Experimental results

- LiIO3 (α, constant electric field): elastic constant C13 (measured) 21 GPa
- CO (β, 68 K): elastic constant C13 (measured) 0.95 GPa
- U (alpha, 293 K): elastic constant C13 (measured) 22 GPa